Q: What refractive index has been measured for MnFe2(PO4)2(OH)2(H2O)8 (at 589 nm, pseudolaueite, greatest principal value)?
A: 1.686.

Q: What refractive index has been measured for KAlSi3O8 (at 589 nm, felspar, greatest principal value)?
A: 1.526.

Q: What refractive index has been measured for Al(OH)3 (at 589 nm, bayerite, average over directions)?
A: 1.58.

Q: What refractive index has been measured for Si (at 10270 nm, 296 K)?
A: 3.4155.

Task: give the experimental result for Ni (at 2000 nm).
Answer: refractive index 3.7

Q: What refractive index has been measured for MgFe(SO4)2(OH)(H2O)7 (P21/c, at 589 nm, botryogen, greatest principal value)?
A: 1.582.

Q: What refractive index has been measured for K2SO4 (at 589 nm, orthorhombic, least principal value, 298 K)?
A: 1.494.

Task: give the experimental result for Na2B4O7(H2O)10 (monoclinic, middle principal value).
Answer: refractive index 1.469

Task: give the experimental result for NaLa(SO4)2(H2O) (at 589 nm, in the basal plane).
Answer: refractive index 1.564

Q: What refractive index has been measured for ZnO (P63mc, at 670 nm, zincite, in the basal plane)?
A: 1.99.

Task: give the experimental result for Ca3Cr2(SiO4)0.22(OH)11.12 (powder, at 589 nm, hydrogarnet).
Answer: refractive index 1.712

Task: give the experimental result for CuCl (at 589 nm, nantokite).
Answer: refractive index 1.93